Experimental results

## Ti (polycrystal, β, low-energy term of two-exponential fit, for Nb, 1273 to 1923 K)
Lab-measured results
diffusion prefactor D0: 0.0013 cm²/s

## KAlSi3O8 (microcline, for Sr, 1073 to 1143 K)
Lab-measured results
diffusion prefactor D0: 0.0005 cm²/s

## Si (interstitial Fe, for Fe, 303 to 1473 K)
Lab-measured results
diffusion prefactor D0: 0.0013 cm²/s

## Nb (for Co, 1347 to 2173 K)
Lab-measured results
diffusion prefactor D0: 0.042 cm²/s

## Bi2Te3 (for Cd, in the basal plane)
Lab-measured results
diffusion prefactor D0: 0.0048 cm²/s

## AgCl (dilute solution, for Cd, 603 to 675 K)
Lab-measured results
diffusion prefactor D0: 32.8 cm²/s

## Fe0.97Sb0.03 (chemical diffusion, for Sb, 973 to 1223 K)
Lab-measured results
diffusion prefactor D0: 0.0093 cm²/s

## Fe (Im-3m, bcc, paired with paramagnetic Q 282.6 kJ/mol, for Mo)
Lab-measured results
diffusion prefactor D0: 150 cm²/s

## Ti0.811Nb0.189 (intrinsic diffusion coefficient, for Ti)
Lab-measured results
diffusion prefactor D0: 0.0017 cm²/s

## Fe (polycrystal, δ, for Co, 1701 to 1794 K)
Lab-measured results
diffusion prefactor D0: 6.38 cm²/s

## Fe0.5Cr0.5 (for Fe, 1273 to 1473 K)
Lab-measured results
diffusion prefactor D0: 26.6 cm²/s

## Fe (Im-3m, α (bcc), for Co)
Lab-measured results
diffusion prefactor D0: 0.4 cm²/s

## Pb0.129Tl0.871 (polycrystal, for Pb, 479 to 596 K)
Lab-measured results
diffusion prefactor D0: 17 cm²/s

## Mg (P63/mmc, hcp, for Sn, 748 to 903 K)
Lab-measured results
diffusion prefactor D0: 4.8251 cm²/s

## Fe (α, for Fe)
Lab-measured results
diffusion prefactor D0: 118 cm²/s

## AgBr (for Mn, 623 to 688 K)
Lab-measured results
diffusion prefactor D0: 2.02e+07 cm²/s

## (ZrO2)0.1(Y2O3)0.9 (polycrystal, 10.0 mol% ZrO2-doped Y2O3, from only two temperatures, oxygen pressure 150 Torr, for O, 1695 to 1876 K)
Lab-measured results
diffusion prefactor D0: 0.006 cm²/s

## Ni0.9756Ti0.0244 (polycrystal, for Ni, 1202 to 1501 K)
Lab-measured results
diffusion prefactor D0: 2.24 cm²/s

## Nb0.65U0.35 (polycrystal, for U, 1473 to 1773 K)
Lab-measured results
diffusion prefactor D0: 0.004 cm²/s

## Ni40Fe10Al50 (Pm-3m, B2, for Ni)
Lab-measured results
diffusion prefactor D0: 0.129 cm²/s

## Si (interstitialcy mechanism, for O)
Lab-measured results
diffusion prefactor D0: 0.21 cm²/s

## Ti (β, bcc, high-temperature term of two-exponential fit, for Ti)
Lab-measured results
diffusion prefactor D0: 1.1 cm²/s

## Zr (β, chemical diffusion, 0-3.9 at.% Sn, for Sn, 1373 to 1573 K)
Lab-measured results
diffusion prefactor D0: 0.00069 cm²/s

## Cu0.454Ni0.546 (polycrystal, for Cu, 1258 to 1483 K)
Lab-measured results
diffusion prefactor D0: 2.3 cm²/s